Reported measurements

composition, source, monoclinic angle β [°]
"Lu5Pd4Ge8 (Tm5Pd4Ge8 type, preliminary unit-cell indexing)", lab-measured, 107.8
"Pb8Al4(Si8O20)(SO4)2(CO3)4(OH)8 (kegelite, monoclinic)", lab-measured, 91